Measured properties

Ni0.589Co0.145Fe0.260Mn0.006 (composition converted from weight percent) by measurement -> resistivity 17.5 μΩ cm
Cs (residual resistivity subtracted, 200 K) by measurement -> resistivity 12.2 μΩ cm